Al (isotropic solid, 293 K) by measurement -> transverse speed of sound 3.1 km/s
Fe2.31Mg0.36Ca0.24Mn0.12Al2Si3O12 (Ia-3d, garnet, displacement [1-10], along [110]) by measurement -> transverse speed of sound 4.5 km/s
ZnF2 (P42/mnm, rutile, isotropic Hill average from single-crystal elastic constants, 296 K) by measurement -> transverse speed of sound 2.8 km/s
SiO2 (α-quartz, adiabatic, Hill average from single-crystal elastic constants, 298 K) by measurement -> transverse speed of sound 4.1 km/s
Th (polycrystal, 293 K) by measurement -> transverse speed of sound 1.6 km/s
Mg1.89Si0.97H0.33O4 (Fd-3m, hydrous ringwoodite (γ), isotropic aggregate average) by measurement -> transverse speed of sound 5.6 km/s
SiO2 (amorphous) by measurement -> transverse speed of sound 3.6 km/s
Na0.84Ca0.16Al1.16Si2.84O8 (plagioclase, displacement along [010], along [100]) by measurement -> transverse speed of sound 3.7 km/s
SiO2 (P42/mnm, stishovite, Hill average from single-crystal constants, 298 K) by measurement -> transverse speed of sound 7.4 km/s
NaBi(MoO4)2 (scheelite type, quasi-transverse mode, along [101]) by measurement -> transverse speed of sound 2.5 km/s
MgAl7O11.5 (Fd-3m, spinel, displacement in (100) plane, along [100]) by measurement -> transverse speed of sound 6.6 km/s
Mg2SiO4 (forsterite, displacement along [1-10], along [110]) by measurement -> transverse speed of sound 5.3 km/s
KBr (along [100], 293 K) by measurement -> transverse speed of sound 1.4 km/s
MnSi (polarised along [00-1], along [110], 6.5 K) by measurement -> transverse speed of sound 4.6 km/s
Na0.42Ca0.58Al1.58Si2.42O8 (plagioclase, displacement along [001], along [110]) by measurement -> transverse speed of sound 2.9 km/s
Mg0.8Fe0.2SiO3 (pyroxene) by measurement -> transverse speed of sound 4.7 km/s
RbCdF3 (Pm-3m, perovskite (cubic), Hill average from single-crystal constants, 298 K) by measurement -> transverse speed of sound 2.3 km/s
NaBrO3 (cubic, Hill average of single-crystal constants, adiabatic, 300 K) by measurement -> transverse speed of sound 2.2 km/s
CaWO4 (tetragonal, Hill average of single-crystal elastic constants, 293 K) by measurement -> transverse speed of sound 2.5 km/s
Al (along [100], 293 K) by measurement -> transverse speed of sound 3.3 km/s
InSb (long-wavelength limit, along [100]) by measurement -> transverse speed of sound 2.3 km/s
SrTiO3 (cubic, along [100], 298 K) by measurement -> transverse speed of sound 4.9 km/s
LaFe4Sb12 (Im-3, skutterudite, 99% dense, 298 K) by measurement -> transverse speed of sound 2.7 km/s
Mg2SiO4 (forsterite, displacement along [-101], along [101]) by measurement -> transverse speed of sound 5.6 km/s